In the laboratory, (NH4)2PdCl6 (cubic, 298 K) shows a density of 2.418 g/cm³. According to lab measurements, Fe3O4 has a density of 5.11 g/cm³. In the laboratory, SrCO3 (strontianite, 299 K) shows a density of 3.785 g/cm³. According to lab measurements, LaC2 (tetragonal, 298 K) has a density of 5.29 g/cm³. According to lab measurements, PbO (massicot) has a density of 9.642 g/cm³. In the laboratory, Cr3C2 (Pnma, tongbaite, calculated from X-ray cell) shows a density of 6.657 g/cm³. In the laboratory, Ca(Al2Si4)O12(H2O)4 (C2/m, laumontite) shows a density of 2.3 g/cm³. According to lab measurements, Na2Ti2Si2O9 (Pbcn, lorenzenite) has a density of 3.43 g/cm³. In the laboratory, Ge (513 K) shows a density of 5.352 g/cm³. In the laboratory, SiO2 (amorphous, fused silica, Corning 7980, 293 K) shows a density of 2.201 g/cm³. In the laboratory, Na2CaMg5Si8O22F2 (fluor-richterite, monoclinic amphibole) shows a density of 3.035 g/cm³. According to lab measurements, Gd3Ga5O12 (ceramic, cubic, Cr,Ce-doped) has a density of 7.09 g/cm³. According to lab measurements, Ni has a density of 8.85 g/cm³. According to lab measurements, LiF (initial density of shock specimen) has a density of 2.62 g/cm³. According to lab measurements, W (commercially pure, 298 K) has a density of 19.3 g/cm³. According to lab measurements, AuF3 (293 K) has a density of 6.7 g/cm³.